According to lab measurements, Cu0.706Zn0.294 (70 wt% Cu, 30 wt% Zn brass, 473 K) has a thermal conductivity of 144 W/(m K).